Values from experiment

- CrCl2(H2O)2 (298 K): formation enthalpy (experimental) -237 kcal/mol